Values from experiment

Sc | measured | resistivity 52 μΩ cm
Pt0.8Ir0.2 | measured | resistivity 31 μΩ cm
Pb (Fm-3m, fcc, 293 K) | measured | resistivity 21 μΩ cm
Au0.0054Pd0.9946 (400 K) | measured | resistivity 15 μΩ cm
Pb (conductivity, approximate rounded value, 298 K) | measured | resistivity 20 μΩ cm
Pd (given as conductivity, 455 K) | measured | resistivity 17 μΩ cm
Co30Zr70 (amorphous, metallic glass) | measured | resistivity 173 μΩ cm
Cu0.7059Zn0.2941 (400 K) | measured | resistivity 7.2 μΩ cm
Ti3AlC2 (ceramic) | measured | resistivity 34 μΩ cm
CrB (300 K) | measured | resistivity 46 μΩ cm
Ag (conductivity, approximate rounded value, 298 K) | measured | resistivity 1.7 μΩ cm
Ir (1000 K) | measured | resistivity 20 μΩ cm
Sb (trigonal, in the basal plane, 273 K) | measured | resistivity 39 μΩ cm
Ni (ideal, residual resistivity subtracted, 273 K) | measured | resistivity 6.2 μΩ cm
TaN (hexagonal, 1473 K) | measured | resistivity 103 μΩ cm
Cu0.946Ni0.054 (alloy, composition converted from wt%, 300 K) | measured | resistivity 7.8 μΩ cm
MoSi2 (film, approximate value) | measured | resistivity 40 μΩ cm
Mo (293 K) | measured | resistivity 5.4 μΩ cm
Al0.9889Mg0.0111 (400 K) | measured | resistivity 4.4 μΩ cm
W0.951Re0.049 (powder-metallurgy alloy, composition converted from 5 wt% Re, 1200 K) | measured | resistivity 37 μΩ cm
C (polycrystal, graphite, conductivity, highly oriented pyrolytic graphite, in the basal plane, 298 K) | measured | resistivity 44 μΩ cm
Rb (electrical conductivity, 273 K) | measured | resistivity 12 μΩ cm
Zr (bulk) | measured | resistivity 45 μΩ cm
V3Si (Pm-3n, polycrystal, A15, stoichiometric, arc-melted, 298 K) | measured | resistivity 89 μΩ cm
Nb3Sn (78 K) | measured | resistivity 29 μΩ cm
FeCoNiMn0.25Al0.25 (polycrystal, fcc, annealed) | measured | resistivity 91 μΩ cm
Ag (298 K) | measured | resistivity 1.6 μΩ cm
Ga (Cmce, α-Ga) | measured | resistivity 14 μΩ cm
Na (printed as conductivity, 273 K) | measured | resistivity 4.3 μΩ cm
USnAu (P63/mmc, CaIn2 type, 300 K) | measured | resistivity 610 μΩ cm
Ti (bulk) | measured | resistivity 48 μΩ cm
W (aged filament, 2000 K) | measured | resistivity 56 μΩ cm